Measured properties

Q: What standard entropy has been measured for Na2O (298 K)?
A: 18 cal/(mol K).

Q: What standard entropy has been measured for Cu2Te (Z, 298 K)?
A: 32 cal/(mol K).

Task: give the experimental result for VN (S298 - S0, without zero-point entropy, 298 K).
Answer: standard entropy 8.9 cal/(mol K)

Q: What standard entropy has been measured for Na4SiO4 (298 K)?
A: 47 cal/(mol K).

Q: What standard entropy has been measured for Cr7C3 (298 K)?
A: 48 cal/(mol K).

Task: give the experimental result for MgCl2(H2O)6 (298 K).
Answer: standard entropy 88 cal/(mol K)

Task: give the experimental result for CdBr2 (298 K).
Answer: standard entropy 33 cal/(mol K)

Task: give the experimental result for Na2Si2O5 (α, 298 K).
Answer: standard entropy 39 cal/(mol K)

Task: give the experimental result for Pr (α, 298 K).
Answer: standard entropy 18 cal/(mol K)

Task: give the experimental result for SiO2 (amorphous, vitreous, 298 K).
Answer: standard entropy 11 cal/(mol K)

Task: give the experimental result for Bi2S3 (298 K).
Answer: standard entropy 48 cal/(mol K)

Q: What standard entropy has been measured for AlBr3 (298 K)?
A: 43 cal/(mol K).